compound & method & magnetic order \\
\hline
MnTa3S6 (easy axis perpendicular to c) & experiment & ferromagnetic \\
Ni0.1Pd0.9 (fcc, disordered alloy) & experiment & ferromagnetic \\